Reported measurements

Task: give the experimental result for W (initial density of shock-test samples).
Answer: density 19 g/cm³

Q: What density has been measured for Pb (approximate, rounded value)?
A: 11 g/cm³.

Q: What density has been measured for Ca4Si3O9(OH)2 (foshagite, calculated from unit cell)?
A: 2.7 g/cm³.

Q: What density has been measured for HgAl2Te4 (defect chalcopyrite structure uncertain)?
A: 5.8 g/cm³.